Ag3AuTe2 (petzite) | experimental | density 9.214 g/cm³
HK(UO2)(SiO4)(H2O)1.5 (P21, boltwoodite, calculated from X-ray cell) | experimental | density 4.46 g/cm³
USn3 | experimental | density 9.95 g/cm³
ZrO2 (ceramic, printed as specific gravity) | experimental | density 5.9 g/cm³
ZrSi2 (Cmcm, C49, calculated from X-ray cell) | experimental | density 4.91 g/cm³
MnAl2(Si2O6)(OH)4 (Ccce, carpholite) | experimental | density 3.071 g/cm³
Ca2SiO4(H2O) (hillebrandite, monoclinic, specific gravity of mineral) | experimental | density 2.69 g/cm³
KSc(MoO4)2 (P-3m1, directly measured density) | experimental | density 3.22 g/cm³
Li1.22Ag0.78ZnSnS4 (orthorhombic, calculated from X-ray cell) | experimental | density 3.797 g/cm³
Co3S4 (Fd-3m, linnaeite, spinel type, 298 K) | experimental | density 4.8772 g/cm³
Po (β) | experimental | density 9.5 g/cm³
Sn (gray tin) | experimental | density 5.765 g/cm³
Te (hexagonal chain) | experimental | density 6.24 g/cm³
CaF2 (273.1 K) | experimental | density 3.1835 g/cm³
LiFePO4 | experimental | density 3.7 g/cm³
As2S3 (P21/c, orpiment, specific gravity) | experimental | density 3.48 g/cm³